Reported measurements

According to lab measurements, Ni (Fm-3m, fcc, 298 K) has a thermal conductivity of 0.9 W/(cm K).

In the laboratory, C (amorphous, 273.2 K) shows a thermal conductivity of 0.015 W/(cm K).

According to lab measurements, Zn (hcp, 273 to 373 K) has a thermal conductivity of 1.13 W/(cm K).

In the laboratory, Pt (99.999% pure, 300 K) shows a thermal conductivity of 0.73 W/(cm K).

In the laboratory, Cd (polycrystal, 373.2 K) shows a thermal conductivity of 0.953 W/(cm K).

According to lab measurements, CaTiO3 (353.5 K) has a thermal conductivity of 0.0444 W/(cm K).

According to lab measurements, UO2 (Fm-3m, fluorite, 1270 K) has a thermal conductivity of 0.03 W/(cm K).

In the laboratory, PbTiO3 (specimen density not reported, 373.2 K) shows a thermal conductivity of 0.029 W/(cm K).